[experimental] Al2O3 (reinforcement): linear thermal expansion coefficient = 8.3 10⁻⁶/K
[experimental] Ca0.9Sr0.1F2 (Fm-3m, powder, fluorite, 303 K): linear thermal expansion coefficient = 17.12 10⁻⁶/K